[measured] Cu3Au: melting point = 1223 K